Experimental results

TiN was studied experimentally, and its work function equals 3.1 eV.
As measured, TiO2 (film, polycrystalline) is found to have a work function of 5.4 eV.
As measured, Pt (Fm-3m, fcc, thermal work function) is found to have a work function of 5.3 eV.
As measured, Ru (polycrystal, preferred literature value) is found to have a work function of 4.8 eV.
Sn (polycrystal, less well substantiated) was studied experimentally, and its work function equals 4.4 eV.
Re (polycrystal, 300 K) was studied experimentally, and its work function equals 5.2 eV.
W ((100) face) was studied experimentally, and its work function equals 4.5 eV.
As measured, ThB6 (effective Richardson value) is found to have a work function of 2.9 eV.
SiC ((0001) face) was studied experimentally, and its work function equals 4.3 eV.
NbC was studied experimentally, and its work function equals 3.6 eV.
Ag ((100) face) was studied experimentally, and its work function equals 4.6 eV.
As measured, Cd (298 K) is found to have a work function of 4.1 eV.
LaB6 ((100) face) was studied experimentally, and its work function equals 2.6 eV.
As measured, Au ((110) face) is found to have a work function of 5.2 eV.
As measured, Sb (film, deposited at 77 K, annealed above 473 K) is found to have a work function of 4.6 eV.
As measured, Ir (Richardson plot value with fitted A) is found to have a work function of 5.3 eV.
Cd (polycrystal) was studied experimentally, and its work function equals 4 eV.
As measured, Cd (distorted hcp) is found to have a work function of 4 eV.
As measured, Sb is found to have a work function of 4.6 eV.
Pd (film, polycrystalline film evaporated in UHV) was studied experimentally, and its work function equals 5.5 eV.
As measured, CdTe (p-type, approximate) is found to have a work function of 5.5 eV.
Al was studied experimentally, and its work function equals 4.2 eV.
NiO (film, oxidised Ni surface, value attributed to NiO) was studied experimentally, and its work function equals 6.4 eV.
As measured, Rh (Richardson plot value with fitted A) is found to have a work function of 4.8 eV.